Measured properties

Researchers measured Na3AlF6 (cryolite, printed as specific gravity) and found that its density is 2.97 g/cm³.

When Gd2O3 (body-centred cubic, 288 K) is measured, the density is 7.407 g/cm³.

Researchers measured Sn2P2S6 and found that its density is 3.56 g/cm³.

When Ba2YbAlO5 (theoretical full density) is measured, the density is 6.43 g/cm³.

When Sr (Fm-3m, ccp, 298 K) is measured, the density is 2.585 g/cm³.

When CaSO4 (CaSO4 II (anhydrite)) is measured, the density is 2.96 g/cm³.

Researchers measured NH4Ce(SO4)2(H2O)4 (monoclinic) and found that its density is 2.54 g/cm³.

When CaMg(AsO4)F (tilasite) is measured, the density is 3.77 g/cm³.

Researchers measured KCl (cubic, given as specific gravity) and found that its density is 1.984 g/cm³.

Researchers measured Cu2HgI4 (β, cubic) and found that its density is 6.102 g/cm³.

Researchers measured Cu2Se (α, cubic) and found that its density is 6.8 g/cm³.

When Se (432.7 K) is measured, the density is 4.7152 g/cm³.

Researchers measured (NH4)2SiF6 (α, cubic) and found that its density is 2.011 g/cm³.

Researchers measured Cr2O3 (eskolaite) and found that its density is 5.22 g/cm³.

Researchers measured Yb5In2Sb6 (theoretical density from unit cell) and found that its density is 7.89 g/cm³.

When Mn2Ru(CN)6(H2O)8 (monoclinic, from measured lattice constants) is measured, the density is 1.9 g/cm³.

When PbSO4 (Pnma, anglesite, native mineral) is measured, the density is 6.329 g/cm³.

Researchers measured TlGaGe3S8 (monoclinic, calculated from lattice parameters) and found that its density is 3.7383 g/cm³.

Researchers measured Te (α, 288 to 298 K) and found that its density is 6.24 g/cm³.

When AlPO4(H2O)2 (P21/c, metavariscite) is measured, the density is 2.51 g/cm³.

Researchers measured Y2(SO4)3 and found that its density is 2.606 g/cm³.

Researchers measured Ag8SiTe6 (directly measured density, 298 K) and found that its density is 7.23 g/cm³.

When Ta (Im-3m, bcc, 293 K) is measured, the density is 16.69 g/cm³.

Researchers measured Ba(La0.5Re0.5)O3 (perovskite-type) and found that its density is 7.314 g/cm³.

When Al6(BO3)5F3 (P63/m, jeremejevite) is measured, the density is 3.28 g/cm³.

Researchers measured HoCr3S6 (orthorhombic) and found that its density is 4.651 g/cm³.

When Pb9As4S15 (R3m, gratonite) is measured, the density is 6.22 g/cm³.

Researchers measured LiClO4 and found that its density is 2.429 g/cm³.

When TlMnCl3 (297 K) is measured, the density is 4.74 g/cm³.

Researchers measured Sm2Pb4Se7 (cubic, experimental) and found that its density is 7.96 g/cm³.

When Rb0.69Pb3.68Bi11.31Se21 (monoclinic) is measured, the density is 7.384 g/cm³.

Researchers measured CdHo2S4 (Fd-3m, spinel, directly measured density) and found that its density is 5.28 g/cm³.